Experimental results

composition & method & linear thermal expansion coefficient [10⁻⁶/K] \\
\hline
Al2O3 (ceramic, sintered substrate with a few % sintering aid) & experiment & 7.3 \\
ZrSiO4 (along c) & experiment & 6.2 \\
Pu (C2/m, polycrystal, β, mean over phase range) & experiment & 30.3 \\
SiC (ceramic, beta, sintered with B and C, near full density, 298 to 1273 K) & experiment & 4.8 \\